By experiment, one obtains for CaCO3 (calcite, to aragonite, 673 K) a transition pressure of 10 kbar. Measurements on CaB2O4 (II (orthorhombic), to phase III, orthorhombic; treatment at 900 C, 1173 K) yield a transition pressure of 15 kbar. By experiment, one obtains for Ce (Fm-3m, fcc, to dense fcc, 298 K) a transition pressure of 7 kbar. Measurements on Si (on increasing pressure) yield a transition pressure of 133 kbar. By experiment, one obtains for SmS (semiconducting, to isostructural metallic mixed-valence phase, first order) a transition pressure of 6.5 kbar. By experiment, one obtains for AlSb (F-43m, zincblende, to orthorhombically distorted NaCl structure, beginning of transition) a transition pressure of 77 kbar. By experiment, one obtains for SiO2 (4-coordinate, to 6-coordinate structure) a transition pressure of 75 kbar. Measurements on GaAs (to metallic phase, increasing pressure, 298 K) yield a transition pressure of 193 kbar. Measurements on H2O (ice Ih, to high-density amorphous ice, 77 K) yield a transition pressure of 10 kbar. Measurements on CoF2 (rutile, to distorted fluorite, cubic; approximate, 298 K) yield a transition pressure of 65 kbar. By experiment, one obtains for Rb (approximate; sharp resistance rise, probable s to d electronic transition, 296 K) a transition pressure of 145 kbar. Measurements on Co2SiO4 (Pnma, olivine, to modified spinel (beta), 1273 K) yield a transition pressure of 69 kbar.